Values from experiment

formula & method & saturation magnetisation [T] \\
\hline
MnFe2O4 (spinel, 0 K) & experiment & 0.7 \\
GdCl3 (extrapolated to 0 K, 0 K) & experiment & 0.845 \\
Co17Gd2 (298 K) & experiment & 0.73 \\
BaNi2Fe16O27 (W-type, 293 K) & experiment & 0.415 \\
BaNi0.5ZnFe16.5O27 (W-type hexaferrite, 300 K) & experiment & 0.44 \\
Fe2O3 (γ, approximate, magnetic recording material) & experiment & 0.465 \\
CrO2 & experiment & 0.591 \\
Fe0.532Ni0.468 (composition converted from wt% Ni) & experiment & 1.55 \\
Fe4N (film, 10 nm thick film, 300 K) & experiment & 1.81 \\
YFeO3 (orthoferrite, weak net moment of canted antiferromagnet) & experiment & 0.0106 \\
Ni0.9Fe0.1 & experiment & 0.842 \\
Ba3Co2Fe24O41 (polycrystal, Z-type hexaferrite) & experiment & 0.3 \\